Measured properties

## Ti3SiC2 (polycrystal)
Measured results
shear modulus: 143 GPa

## MgO (periclase, Hill average from single-crystal moduli, 298 K)
Measured results
shear modulus: 130.3 GPa

## AlPO4 (α-quartz type, Hill average from single-crystal constants, 298 K)
Measured results
shear modulus: 33.02 GPa

## Fe (polycrystal, ingot iron, 99.9% plus)
Measured results
shear modulus: 81.4 GPa

## Co (polycrystal, averaged literature data, extrapolated to 0 K with empirical linear temperature law, 0 K)
Measured results
shear modulus: 77.47 GPa

## SiO2 (amorphous, glass, 1369 K)
Measured results
shear modulus: 34.15 GPa

## Ni (polycrystal)
Measured results
shear modulus: 78.6 GPa

## Fe (α, minimum over directions, along [111])
Measured results
shear modulus: 59.82 GPa

## Mo (bcc)
Measured results
shear modulus: 135 GPa

## Mg1.86Fe0.14SiO4 (olivine, average from single crystal, 293 K)
Measured results
shear modulus: 79.1 GPa

## Ag
Measured results
shear modulus: 26.2 GPa

## Ni (average value, isotropic, 298 K)
Measured results
shear modulus: 71 GPa

## SrCl2 (Fm-3m, fluorite, isotropic Hill average from single-crystal elastic constants, 300 K)
Measured results
shear modulus: 14.34 GPa

## Se (amorphous)
Measured results
shear modulus: 3.76 GPa

## Al2O3 (isotropic average from single-crystal moduli, 300 K)
Measured results
shear modulus: 163 GPa

## Au (maximum over crystal directions, 298 K)
Measured results
shear modulus: 42 GPa

## Ce (Fm-3m, γ, fcc, 298 K)
Measured results
shear modulus: 12 GPa

## MgSiO3 (Pnma, perovskite, 298 K)
Measured results
shear modulus: 173 GPa

## SrF2 (Fm-3m, fluorite, Hill average of single-crystal constants, 300 K)
Measured results
shear modulus: 34.6 GPa

## MgSiO3 (ilmenite, VRH aggregate from single-crystal moduli, 298 K)
Measured results
shear modulus: 132 GPa

## NbN (isotropic average)
Measured results
shear modulus: 156 GPa

## Fe
Measured results
shear modulus: 87 GPa

## FeCr2O4 (Fd-3m, chromite, spinel, 298 K)
Measured results
shear modulus: 104.9 GPa

## Zn (along 41.8 deg from c)
Measured results
shear modulus: 27.24 GPa